{"formula": "Eu (ideal, residual resistivity subtracted, 295 K)", "source": "lab-measured", "resistivity [μΩ cm]": 89}